Values from experiment

Researchers measured GaAs (n-type; average where reported values spread, with Pt, 300 K) and found that its Schottky barrier for electrons is 0.98 eV. When C (film, diamond, P-doped n-type epitaxial layer, with Ni, 573 K) is measured, the Schottky barrier for electrons is 4.3 eV.